composition	density (experimental) [g/cm³]
TiBr3 (R-3)	4.4
Zn3Sb2 (specific gravity)	6.327
SrF2 (given as specific gravity)	4.24
SiO2 (P42/mnm, stishovite, approximate)	4.3
(UO2)Mo2O7(H2O)3 (iriginite)	4.01
BaTi5O11 (P21/c, monoclinic, X-ray density)	4.58
Au (specific gravity 60/60 F, 289 K)	19.3
C60 (fcc fullerene, molecular crystal of C60)	1.7
Fe2SiO4 (Pnma, fayalite, specific gravity)	4.39
Ca3Al2(SiO4)3 (Ia-3d, grossular, synthetic)	3.59
KCr(SO4)2(H2O)12 (290 K)	1.8199
V6O13	3.91